Laboratory data

GaP (F-43m, zincblende, extrapolated to 0 K, photoconductivity, 0 K) by measurement -> smallest direct gap 2.9 eV
FeSi2 (β, optical measurements, 298 K) by measurement -> smallest direct gap 0.8 eV
SbSI (paraelectric, E parallel to c, absorption edge, along c, 298 K) by measurement -> smallest direct gap 1.9 eV
Mg2Si (Fm-3m, fluorite, Γ15 to Γ1 transition, from optical spectra) by measurement -> smallest direct gap 2.1 eV
AlSb by measurement -> smallest direct gap 2.2 eV
Al0.48Ga0.52As (film, band-edge photoluminescence peak energy, composition by AES, photoluminescence, 296 K) by measurement -> smallest direct gap 2.0 eV
Ge0.87Si0.11Sn0.023 (film, E0 from fit to diode response, lattice-matched layer on Ge, external quantum efficiency) by measurement -> smallest direct gap 1.0 eV
Si (at zone centre, 0 K) by measurement -> smallest direct gap 3.4 eV
AlAs (Γ-valley transition) by measurement -> smallest direct gap 3.0 eV
SiC (3C, 298 K) by measurement -> smallest direct gap 6.0 eV
ZnSiAs2 (I-42d, chalcopyrite, 298 K) by measurement -> smallest direct gap 2.1 eV
BiOI (optical absorption, 298 K) by measurement -> smallest direct gap 1.9 eV
GaP (approximate, direct absorption edge, electroabsorption, 77 K) by measurement -> smallest direct gap 2.8 eV
AlAs (cubic) by measurement -> smallest direct gap 3.0 eV
GaP (F-43m, sphalerite) by measurement -> smallest direct gap 2.9 eV
GaP (extrapolated to 0 K, photoconductivity, 0 K) by measurement -> smallest direct gap 2.9 eV
CdO (polycrystal, optical, degenerate n-type, annealed at 700 C, photocurrent spectroscopy) by measurement -> smallest direct gap 2.1 eV
HgGa2S4 by measurement -> smallest direct gap 2.8 eV
AlSb (optical, 300 K) by measurement -> smallest direct gap 2.2 eV
ZnSiAs2 (I-42d, chalcopyrite, A transition, pseudodirect material, 300 K) by measurement -> smallest direct gap 2.1 eV
GaSe (E0 reflection peak at zone centre, same for both polarizations, reflection peak, 298 K) by measurement -> smallest direct gap 2.0 eV
Ga2O3 (R-3c, α (corundum)) by measurement -> smallest direct gap 5.3 eV
AgInTe2 (absorption, 300 K) by measurement -> smallest direct gap 1.1 eV
CdIn2Se4 (P-42m, α, absorption edge) by measurement -> smallest direct gap 1.7 eV
BaS (Fm-3m, NaCl type, direct gap at X point, 2 K) by measurement -> smallest direct gap 3.9 eV
GaP (at zone centre, estimated for 0 K, 0 K) by measurement -> smallest direct gap 2.9 eV
Ag3AsS3 (R3c, proustite, E perpendicular to c, in the basal plane, 300 K) by measurement -> smallest direct gap 2.1 eV
SnO by measurement -> smallest direct gap 2.5 eV
TlCl by measurement -> smallest direct gap 3.4 eV